{"formula": "Rb2Cr2O7 (monoclinic)", "source": "measured", "unit cell": "a = 13.62 Å, b = 7.62 Å, c = 7.67 Å"}
{"formula": "ThSi2 (P6/mmm, AlB2 type, low-temperature form)", "source": "measured", "unit cell": "a = 4.136 Å, c = 4.126 Å"}
{"formula": "Cu3Sn (orthorhombic)", "source": "measured", "unit cell": "a = 5.529 Å, b = 47.75 Å, c = 4.323 Å"}
{"formula": "Cs2NaScBr6 (Fm-3m, elpasolite (cubic K2NaAlF6 type))", "source": "measured", "unit cell": "a = 11.07 Å"}
{"formula": "B4H10 (monoclinic)", "source": "measured", "unit cell": "a = 8.68 Å, b = 10.14 Å, c = 5.78 Å"}
{"formula": "Ba(OH)2(H2O)3", "source": "measured", "unit cell": "a = 7.64 Å, b = 11.403 Å, c = 5.965 Å"}
{"formula": "Ce(NO3)3(H2O)6", "source": "measured", "unit cell": "a = 8.905 Å, b = 10.683 Å, c = 6.618 Å"}
{"formula": "YBa2Cu3O7 (orthorhombic, oxygen content 7-y)", "source": "measured", "unit cell": "a = 3.82 Å, b = 3.89 Å"}